- InAs (n-type, band-edge mass extrapolated to zero field, 77 K): electron mass (measured) 0.023 m_e
- PbTe (longitudinal): electron mass (measured) 0.24 m_e
- Ge (density-of-states, 300 K): electron mass (measured) 0.55 m_e
- Si (rounded, normal to (100) surface, four-fold valleys, transverse): electron mass (measured) 0.2 m_e
- GaAs (F-43m, zincblende, conductivity effective mass, light electrons, 300 K): electron mass (measured) 0.067 m_e
- SiC (P63mc, 6H, axially averaged analysis, along c): electron mass (measured) 2 m_e
- Si (density-of-states, all valleys, 200 K): electron mass (measured) 1.1 m_e
- GaSb: electron mass (measured) 0.044 m_e
- CuBr (weighted average over directions): electron mass (measured) 0.21 m_e
- Ga2O3: electron mass (measured) 0.28 m_e
- SnO2 (film, sputtered, undoped): electron mass (measured) 0.38 m_e
- InP: electron mass (measured) 0.081 m_e